compound	unit cell (measured)
BaFe12O19 (P63/mmc, magnetoplumbite)	a = 5.89 Å, c = 23.19 Å
Ni5Si2 (rhombohedral, hexagonal axes)	a = 6.665 Å, c = 12.274 Å
CdGa2Se4 (I-4, thiogallate type (defect chalcopyrite))	a = 5.73 Å
Ti4Pb (P63/mmc, D0_19)	a = 5.985 Å, c = 4.846 Å
HoRu3B2 (P6/mmm, hexagonal CeCo3B2 type)	a = 5.474 Å
PbGa6Te10 (rhombohedral)	a = 14.452 Å
NaFe9(PO4)6(OH)10(H2O)5 (kidwellite)	b = 5.15 Å
Cr1.7P (hexagonal, Cr-rich limit)	a = 15.55 Å, c = 3.319 Å
Zr0.6438Yb0.3562O1.8219 (Fm-3m, fluorite)	a = 5.174 Å
Fe(OH)2	a = 3.26 Å, c = 4.6 Å
La2NiTiO6 (Pm-3m)	a = 3.918 Å
Al7C3N3 (12H)	a = 3.226 Å, c = 31.7 Å
LaIrSi3 (I4mm, powder, BaNiSn3 type)	a = 4.278 Å, c = 9.831 Å
Sb2S3 (stibnite)	a = 11.3 Å, b = 3.837 Å, c = 11.22 Å
C0.7N0.3Sr2CuO5.55 (powder, M-1201 type, tetragonal, nominal starting composition, high-pressure synthesis)	a = 3.898 Å, c = 7.473 Å
CaTiO3 (perovskite)	a = 5.447 Å, b = 7.654 Å, c = 5.388 Å
IF5	a = 15.07 Å, b = 6.836 Å, c = 18.24 Å
SmRh3 (P63/mmc, CeNi3 type)	a = 5.255 Å
ZnTe (bulk)	a = 6.1 Å
MgSO4(H2O)4 (leonhardtite, monoclinic)	a = 5.922 Å, b = 13.604 Å, c = 7.905 Å
Rh2S3 (oP20)	a = 8.462 Å, b = 5.985 Å, c = 6.138 Å
Cr2Sn0.7S3.7 (hexagonal, approximate composition, x about 0.3 in Cr2Sn(1-x)S(4-x))	a = 21.322 Å, c = 3.466 Å
Sn4Bi2Se7 (cubic, 130 K)	a = 5.932 Å
Pb5Bi6Se14 (monoclinic)	b = 4.201 Å
BaS (Fm-3m, NaCl (B1) type)	a = 6.381 Å
YPO4 (I41/amd, xenotime (zircon type), approximate, rounded value)	a = 6.9 Å, c = 6 Å
Cr2N (hexagonal)	a = 4.806 Å, c = 4.479 Å
NaFeF4 (triclinic low-temperature cell, 4.2 K)	a = 7.88 Å, b = 5.315 Å, c = 7.51 Å
Ag2HgS2 (imiterite)	a = 4.039 Å, b = 8.005 Å, c = 6.581 Å
Gd2Zr2O7 (Fd-3m, pyrochlore)	a = 10.523 Å
Ti2AlN (hexagonal H phase, 1373 K)	a = 3.021 Å, c = 13.741 Å
Ge3Ti2CaNa2O12 (Ia-3d, powder, garnet)	a = 12.359 Å